Laboratory data

According to lab measurements, Au (derived from expansion, compressibility and heat capacity) has a Grüneisen parameter of 3.
According to lab measurements, RbCl has a Grüneisen parameter of 1.4.
In the laboratory, Mn (cubic, 293 K) shows a Grüneisen parameter of 2.5.
In the laboratory, Zn (hexagonal, anisotropic component, strain parallel to c, along c, 600 K) shows a Grüneisen parameter of 1.7.
In the laboratory, Dy shows a Grüneisen parameter of 0.8.
According to lab measurements, ThO2 (polycrystal) has a Grüneisen parameter of 1.8.